Reported measurements

## Tm
Measured results
linear thermal expansion coefficient: 13 10⁻⁶/K

## SiO2 (amorphous, fused quartz)
Measured results
linear thermal expansion coefficient: 0.7 10⁻⁶/K